- Si4Al4O11N2 (ceramic, X1, hot-pressed): density (experimental) 3 g/cm³